[experimental] YBa2Cu2.95Al0.05O7 (ceramic, nominal O7, oxygen content not determined): superconducting temperature = 88 K